Values from experiment

As measured, HgS (α, direct) is found to have a band gap of 2.1 eV.

Ag2S (300 K) was studied experimentally, and its band gap equals 0.9 eV.

InN (photoluminescence excitation) was studied experimentally, and its band gap equals 0.7 eV.

CdS was studied experimentally, and its band gap equals 2.4 eV.

As measured, CdTe (cubic) is found to have a band gap of 1.4 eV.

OsAs2 (Pnnm, C18) was studied experimentally, and its band gap equals 0.9 eV.

ZnS (bulk material) was studied experimentally, and its band gap equals 3.7 eV.

AlSb (indirect) was studied experimentally, and its band gap equals 1.6 eV.

PbSeO3 was studied experimentally, and its band gap equals 3.2 eV.

AgGaSe2 was studied experimentally, and its band gap equals 1.8 eV.

Sr3Ir2O7 (charge gap, approximate) was studied experimentally, and its band gap equals 0.2 eV.

CuInSe2 (chalcopyrite, direct) was studied experimentally, and its band gap equals 1.0 eV.